Researchers measured Ag2SnSe3 and found that its melting point is 490 °C. When Ni3Al (gamma', fcc) is measured, the melting point is 1378 °C.